Reported measurements

Bi1.04Cu1.05Se0.99I0.01O (7.8e+17 carriers per cm³, n-type at this temperature, approximate peak value, 473 K) | measured | Seebeck coefficient -470 μV/K
Sm (500 K) | measured | Seebeck coefficient 0.6 μV/K
Ag6.5Sb6.5Ge37Te50 (1.5e+21 carriers per cm³, rhombohedral, p-type, carrier density at 300 K, 300 K) | measured | Seebeck coefficient 100 μV/K
Pd (older Pb reference scale, 100 K) | measured | Seebeck coefficient 2 μV/K
Bi (undoped, along a, 300 K) | measured | Seebeck coefficient -50 μV/K
Al70Pd22.5Mn7.5 (quasicrystal, largest value reported) | measured | Seebeck coefficient 75 μV/K
Pt (300 K) | measured | Seebeck coefficient -4.92 μV/K
Ni (older Pb reference scale, 273 K) | measured | Seebeck coefficient -18 μV/K
Os (older Pb reference scale, 200 K) | measured | Seebeck coefficient -4 μV/K
Sb2Te3 (R-3m, film, 8.5e+19 carriers per cm³, p-type, nanocrystalline film, 298 K) | measured | Seebeck coefficient 121 μV/K
Pb0.99In0.01Te (film, 3e+18 carriers per cm³, n-type, polycrystalline film on polyimide, 300 K) | measured | Seebeck coefficient -350 μV/K
CdSnAs2 (1e+18 carriers per cm³, n-type, 300 K) | measured | Seebeck coefficient -85 μV/K
Ge0.94Mn0.06Te (polycrystal, 1.8e+21 carriers per cm³, rhombohedral, p-type, 298 K) | measured | Seebeck coefficient 46.63 μV/K
Ge (1e+14 carriers per cm³, n-type, As-doped, 300 K) | measured | Seebeck coefficient -1100 μV/K
(Tl0.81Co0.2Sr1.99O3)(CoO2)1.79 (misfit layered, 298 K) | measured | Seebeck coefficient 90 μV/K
Ir (273 K) | measured | Seebeck coefficient 1.5 μV/K
Bi2Te3 (4.7e+18 carriers per cm³, p-type, in the basal plane, 298 K) | measured | Seebeck coefficient 270 μV/K
Ni | measured | Seebeck coefficient -18 μV/K
CuAlO2 (film, 4.5e+17 carriers per cm³, delafossite, p-type, sputtered, annealed 60 min, oxygen-excess CuAlO2.05, 300 K) | measured | Seebeck coefficient 141 μV/K
Ba8Ga14Si31 (2.3e+21 carriers per cm³, 298 K) | measured | Seebeck coefficient -50 μV/K
Ta2N | measured | Seebeck coefficient -2.17 μV/K
Fe0.995Ir0.005Si2 (1.1e+20 carriers per cm³, β, n-type, carrier density measured at 300 K, 568 K) | measured | Seebeck coefficient -428 μV/K
Co2MnSi (300 K) | measured | Seebeck coefficient -7 μV/K
Ba8Ga16Sn30 (1e+19 carriers per cm³, type I clathrate, p-type, approximate typical value, 300 K) | measured | Seebeck coefficient 300 μV/K
V6O11 (metallic phase, above the metal-insulator transition) | measured | Seebeck coefficient -10 μV/K
Pb0.999In0.001Te0.999I0.001 (polycrystal, 7.6e+18 carriers per cm³, n-type, spark plasma sintered, 300 K) | measured | Seebeck coefficient -155 μV/K
Cr3Si | measured | Seebeck coefficient 16.6 μV/K
Mg2Si0.3Sn0.7 (1.7e+20 carriers per cm³, n-type, doped, nominal composition) | measured | Seebeck coefficient -158 μV/K
Fe (mean over range; scale has Pb near zero, 273 to 373 K) | measured | Seebeck coefficient 15 μV/K
GaN (film, 1e+18 carriers per cm³, n-type, Si-doped, in the basal plane, 300 K) | measured | Seebeck coefficient -224 μV/K
Bi | measured | Seebeck coefficient -75 μV/K
V5O9 (metallic phase, above 135 K transition) | measured | Seebeck coefficient -20 μV/K